Laboratory data

Task: give the experimental result for Be0.525Ni0.475 (Pm-3m, CsCl type, Be-rich BeNi, 52.5 at.% Be).
Answer: unit cell a = 2.61 Å

Task: give the experimental result for PbAl12O19 (P63/mmc, magnetoplumbite).
Answer: unit cell a = 5.563 Å, c = 22.033 Å

Q: What unit cell has been measured for NdFe11TiN (I4/mmm, ThMn12 type)?
A: a = 8.62 Å, c = 4.86 Å.

Q: What unit cell has been measured for FeNb3S6 (P6322, powder, ordered 2s-NbS2 superstructure)?
A: a = 5.766 Å, c = 12.212 Å.